Measured properties

Si (n-type, with TaSi2) by measurement -> Schottky barrier for electrons 600 meV
MoS2 (multilayer flake transistor contacts, n-type, with Pt) by measurement -> Schottky barrier for electrons 230 meV
GaN (film, n-type, annealed at 230 C, effective barrier, with Ti) by measurement -> Schottky barrier for electrons 407 meV
Si (n-type, with MoSi2) by measurement -> Schottky barrier for electrons 570 meV